Laboratory data

| compound | effective paramagnetic moment [μB], measured |
|---|---|
| EuBO3 (Van Vleck paramagnet, typically evaluated at 300 K, for Eu) | 3.43 |
| K3CoF6 (for Co, 73 to 299 K) | 5.65 |
| Ba2PrBi0.8Sb0.2O6 (C2/m, polycrystal, monoclinic double perovskite, fit above 200 K, 1 T, for Pr) | 3.12 |
| GdC82 (powder, endohedral metallofullerene Gd@C82, Curie-Weiss, per Gd@C82 unit, for Gd) | 6.9 |